Experimental results

## PtIn2 (Fm-3m, fluorite, for Pt-In)
Lab-measured results
bond length: 2.8 Å

## VS4 (patronite, within S2 pairs, for S-S)
Lab-measured results
bond length: 2 Å

## Ho7PtI12 (R-3, shortest Ho-Ho distance in cluster, for Ho-Ho, 293 K)
Lab-measured results
bond length: 3.8 Å

## S (amorphous, plastic sulfur, for S-S)
Lab-measured results
bond length: 2.1 Å

## K2PbCo(NO2)6 (for Co-N)
Lab-measured results
bond length: 2 Å

## CoP (Pnma, MnP type, for Co-P)
Lab-measured results
bond length: 2.3 Å

## Pd85Si15 (amorphous, glass, 14.5 at% Si, for Pd-Si)
Lab-measured results
bond length: 2.4 Å

## XeF4 (P21/c, monoclinic, for Xe-F)
Lab-measured results
bond length: 1.9 Å

## K2NiAs2 (Cmcm, for Ni-As)
Lab-measured results
bond length: 2.4 Å

## TiO2 (Pbcn, α-PbO2 type, four shorter bonds of six; phase made at high pressure, for Ti-O)
Lab-measured results
bond length: 1.9 Å

## Pa (body-centred tetragonal, for Pa-Pa, 298 K)
Lab-measured results
bond length: 3.2 Å

## CsCoCl3 (mean, 12-coordinated Cs, for Cs-Cl)
Lab-measured results
bond length: 3.7 Å

## Ca6(Si2O7)(SiO4)(OH)2 (P-1, cement phase Y, triclinic, shortest, error about 0.05 A, for Ca-O)
Lab-measured results
bond length: 2.3 Å

## Ga2O3 (C2/m, β, Ga(1)-O(3) bond, tetrahedral Ga, for Ga-O)
Lab-measured results
bond length: 1.9 Å

## Tl2Ba2CaCu2O8 (I4/mmm, tetragonal Tl-2212, for Tl-O, 298 K)
Lab-measured results
bond length: 2 Å

## Gd2Br2C2 (for C-C)
Lab-measured results
bond length: 1.3 Å

## MgAl3BSiO9 (Pnma, grandidierite, mean over Al2 site AlO6 octahedron, for Al-O, 873 K)
Lab-measured results
bond length: 1.9 Å

## SrO (for Sr-O)
Lab-measured results
bond length: 2.6 Å

## SiO2 (crystalline silica, for Si-O)
Lab-measured results
bond length: 1.6 Å

## FeWO4 (P2/c, ferberite, shortest of three distances, for W-O)
Lab-measured results
bond length: 1.8 Å

## S (S20, for S-S)
Lab-measured results
bond length: 2 Å

## Sr2Fe0.9V0.1MoO6 (I4/m, powder, double perovskite, Mo-O(2), 4 bonds per octahedron, for Mo-O, 300 K)
Lab-measured results
bond length: 2 Å

## MnK2(SO4)2(H2O)4 (manganese-leonite, Mn(1) site, to water O, shortest, for Mn-O)
Lab-measured results
bond length: 2.2 Å

## Be3Al2Si6O18 (P6/mcc, beryl, octahedral metal site, for Al-O)
Lab-measured results
bond length: 1.9 Å

## Am2Zr2O7 (Fm-3m, defect fluorite, disordered by self-irradiation, for Zr-O)
Lab-measured results
bond length: 2.1 Å

## LiNbO3 (shorter of two Li-O distances, for Li-O, 298 K)
Lab-measured results
bond length: 2.1 Å

## Cr2Te3 (P-31c, powder, Cr(2) site, for Cr-Te, 293 K)
Lab-measured results
bond length: 2.8 Å

## USi (for Si-Si)
Lab-measured results
bond length: 2.4 Å

## LiN3(H2O) (P63/mcm, for N-N)
Lab-measured results
bond length: 1.2 Å

## Fe (Im-3m, δ, bcc, for Fe-Fe, 1781 K)
Lab-measured results
bond length: 2.5 Å

## Sm2(SO4)3(H2O)8 (to O(5), longest of eight Sm-O, for Sm-O)
Lab-measured results
bond length: 2.5 Å

## (NH4)2(H3O)0.17Pt(CN)4Cl0.42(H2O)3 (intrachain Pt-Pt distance, for Pt-Pt)
Lab-measured results
bond length: 2.9 Å